Laboratory data

composition, source, melting point [°C]
Ba(OH)2(H2O)8, experimental, 78
FeCl3, experimental, 302
Pm, experimental, 1035
LaCl3, experimental, 852
AuAg3Te2 (high temperature modification), experimental, 735
LiNbO3, experimental, 1238
"Ni5P4 (incongruent, approximate)", experimental, 850
Yb2O3, experimental, 2420
Mg3V2O8, experimental, 1212
"AlAs (F-43m, zincblende, congruent, approximate)", experimental, 1760
Cr4B, experimental, 1650
Se (A8), experimental, 217
CsAlBr4, experimental, 340
"MnBr2 (P-3m1, C6)", experimental, 698
"FeCr2O4 (Fd-3m, spinel)", experimental, 2180
As2S3, experimental, 320
Mg2Sn (cubic), experimental, 771
"SiO2 (cristobalite, on pre-1927 temperature scale, uncorrected)", experimental, 1723
CsPbCl3, experimental, 615
"Pd2Al (congruent, approximate)", experimental, 1430
"Sb2Se3 (Pnma, orthorhombic)", experimental, 617
WCl6, experimental, 282
"EuF2 (Fm-3m, fluorite)", experimental, 1416
"Se (P3221, trigonal, polymeric chain)", experimental, 219